Values from experiment

Researchers measured KTiOAsO4 (mm2, d15, fundamental 1064 nm where available) and found that its second-harmonic coefficient is 2.3 pm/V.